When AlN (298 K) is measured, the thermal conductivity is 321 W/(m K).